Reported measurements

Measurements on LaFeO3 (orthorhombic perovskite) yield a unit cell of a = 5.57 Å, b = 7.86 Å, c = 5.56 Å.

Measurements on Y2SiO5 (Ce-doped, 298 K) yield a unit cell of a = 14.46 Å, b = 6.75 Å, c = 10.46 Å.

Measurements on Cs2(AuI2)(AuBr4) (I4/mmm, powder, tetragonal distorted perovskite) yield a unit cell of a = 7.85 Å, c = 11.41 Å.

By experiment, one obtains for Cu5FeS4 (Fm-3m, high-temperature cubic bornite, cubic form stable above 228 C) a unit cell of a = 5.5 Å.

By experiment, one obtains for Ba4Ge2PbSe8Br2 (orthorhombic) a unit cell of a = 12.5 Å, b = 9.5 Å, c = 9.07 Å.

Measurements on Bi4Ti3O12 (I4/mmm, Aurivillius, I4/mmm) yield a unit cell of a = 3.87 Å.

By experiment, one obtains for Gd3Sc2Ga3O12 (Ia-3d, powder, garnet) a unit cell of a = 12.55 Å.

Measurements on TbOCl (P4/nmm, PbFCl type) yield a unit cell of a = 3.92 Å.

By experiment, one obtains for In (I4/mmm, A6, face-centred tetragonal, F4/mmm cell) a unit cell of a = 4.59 Å, c = 4.94 Å.

Measurements on Fe7S8 (pyrrhotite, monoclinic) yield a unit cell of a = 11.9 Å, b = 6.87 Å.

By experiment, one obtains for UO2.95 (powder, α, hexagonal) a unit cell of a = 3.98 Å, c = 4.16 Å.

Measurements on SmAu0.75Ga3.25 (I4/mmm, Al4Ba type) yield a unit cell of a = 4.26 Å, c = 10.6 Å.

Measurements on NiSe2 (cP12) yield a unit cell of a = 5.96 Å.

By experiment, one obtains for Nb0.321Ni0.2Al0.479 (P63/mmc, polycrystal, MgZn2-type Laves, rapidly solidified flake) a unit cell of a = 4.99 Å, c = 8.12 Å.

Measurements on BiOBr (P4/nmm, tetragonal) yield a unit cell of a = 3.92 Å, c = 8.08 Å.

By experiment, one obtains for TbCo2B2 (I4/mmm, 298 K) a unit cell of c = 9.42 Å.

By experiment, one obtains for Cu0.26V2O5 (β') a unit cell of a = 15.24 Å, b = 3.61 Å, c = 10.1 Å.

Measurements on Ce3Ni2Ge7 (U3Fe2Si7 type) yield a unit cell of a = 4.24 Å, b = 25.73 Å, c = 4.29 Å.

By experiment, one obtains for Ar (Fm-3m, α, fcc, solid below -189.2 C) a unit cell of a = 5.31 Å.

Measurements on MgSiO3 (perovskite) yield a unit cell of a = 4.78 Å, b = 4.93 Å, c = 6.9 Å.

By experiment, one obtains for Na2NiFeF7 (orthorhombic weberite) a unit cell of a = 7.25 Å, b = 10.32 Å, c = 7.46 Å.

Measurements on Cs5In(P2Se6)2 (tetragonal) yield a unit cell of a = 13.89 Å, c = 7.6 Å.

Measurements on MgCa4Al4(PO4)6(OH)4(H2O)12 (montgomeryite, monoclinic) yield a unit cell of a = 10 Å.

By experiment, one obtains for RuSi2 (β-FeSi2 type, orthorhombic, 300 K) a unit cell of a = 10.05 Å, b = 8.03 Å, c = 8.12 Å.

By experiment, one obtains for Ni0.25Mg0.75Al2O4 (Fd-3m, powder, spinel, quenched from 1273 K, 294 K) a unit cell of a = 8.07 Å.

Measurements on NaFeF3 (post-perovskite (CaIrO3 type)) yield a unit cell of a = 3.14 Å, b = 10.21 Å, c = 7.46 Å.

Measurements on NbH2 (Fm-3m, CaF2 type) yield a unit cell of a = 4.56 Å.

Measurements on ZrSiO4 (I41/amd, zircon) yield a unit cell of a = 6.59 Å, c = 5.94 Å.

By experiment, one obtains for BaMg2Fe16O27 (P63/mmc, W-type) a unit cell of c = 32.8 Å.

By experiment, one obtains for Cs (Im-3m, bcc, 173 K) a unit cell of a = 6.09 Å.

Measurements on Ca2Al(OH)7(H2O)3 (R-3c, C4AH13, trigonal) yield a unit cell of a = 5.73 Å, c = 47.16 Å.

By experiment, one obtains for KFeF4 (phase II, Amma setting, 415 K) a unit cell of a = 7.68 Å, b = 3.92 Å, c = 12.39 Å.